Band gap
- FeTe2: 0.92 eV
- SrRbFe4As4: 0 eV